Laboratory data

In the laboratory, GdBa2Cu3O7 (for Gd) shows an ordered moment of 7.4 μB.
According to lab measurements, NdSe (Fm-3m, cubic, for Nd, 4.2 K) has an ordered moment of 1.57 μB.